The band-gap energy is 4.0 eV for SrBi₂Ta₂O₉, 0 eV for SrIr₂, 4.4 eV for SrGa₂S₄ and 0 eV for SrFe₄As₁₂.